Measured properties

compound	heat of adsorption (experimental) [kcal/mol]
Mn2O3 (initial heat, oxidized surface, slightly oxygen-deficient, for CO2, 298 K)	23
W (initial differential heat, for H2, 273 to 293 K)	34
Ta (for Xe)	5.3
Ni ((111) face, initial, low coverage, for CO)	26
Ni (metal-atom bond strength, relative to free gas atom, for O)	112
W ((110) face, low coverage, per adsorbed atom, for O)	125
BN (powder, hexagonal, converted to 0 K, heterogeneous surface, for C8H18)	16
W (for O)	157